In the laboratory, Ge (Fd-3m, diamond, density-of-states, one valley, 300 K) shows an electron mass of 0.22 m_e.
In the laboratory, SnO2 (directional mass, along c) shows an electron mass of 0.23 m_e.
According to lab measurements, GaP (n-type, at 119 um wavelength, transverse, 106 to 152 K) has an electron mass of 0.254 m_e.
In the laboratory, PbSe (n-type, band edge, L-point ellipsoid, transverse, 1.2 to 4.2 K) shows an electron mass of 0.04 m_e.
According to lab measurements, GaAs (F-43m, zincblende, at Gamma, 300 K) has an electron mass of 0.063 m_e.
According to lab measurements, InSb (F-43m, zincblende, conductivity, 77 K) has an electron mass of 0.0145 m_e.
In the laboratory, GaSb (density-of-states, 298 K) shows an electron mass of 0.041 m_e.
According to lab measurements, GaAs0.99957N0.00043 (film, 30 K) has an electron mass of 0.074 m_e.
According to lab measurements, SiC (F-43m, 3C, longitudinal) has an electron mass of 0.647 m_e.
In the laboratory, AgBr (band mass, without polaron correction) shows an electron mass of 0.22 m_e.
According to lab measurements, CuCl (cubic (Td)) has an electron mass of 0.4 m_e.
According to lab measurements, CdSe (apparent polaron cyclotron mass, H parallel c, photon energy 3.68 meV, in the basal plane) has an electron mass of 0.12 m_e.
According to lab measurements, InAs0.315Sb0.685 (polycrystal, 250 K) has an electron mass of 0.0127 m_e.
According to lab measurements, Cd3(As0.3P0.7)2 (1.3e+18 carriers per cm³, density-of-states, at the Fermi level, not band bottom, 300 K) has an electron mass of 0.041 m_e.
In the laboratory, PbTe (Fm-3m, rock-salt, L-point conduction band minimum, relative to <111>, transverse) shows an electron mass of 0.024 m_e.
According to lab measurements, Pb0.995Sn0.005Te0.997I0.003 (Fm-3m, 6.1e+19 carriers per cm³, rock-salt, density-of-states, n-type, iodine-doped, 298 K) has an electron mass of 0.39 m_e.
According to lab measurements, Ge (conduction band minimum in the (111) direction, longitudinal) has an electron mass of 1.6 m_e.
In the laboratory, InN (low doping, approximate) shows an electron mass of 0.07 m_e.
In the laboratory, GaN (conduction band edge) shows an electron mass of 0.17 m_e.
According to lab measurements, AlAs (X minimum, transverse) has an electron mass of 0.19 m_e.
In the laboratory, ZnS (F-43m, zincblende, 298 K) shows an electron mass of 0.3 m_e.
According to lab measurements, GaP (longitudinal) has an electron mass of 7.25 m_e.
In the laboratory, CuBr (from emission band temperature shift) shows an electron mass of 0.28 m_e.
According to lab measurements, PtSb2 (Pa-3, pyrite, density-of-states mass, single ellipsoid, low temperature) has an electron mass of 0.5 m_e.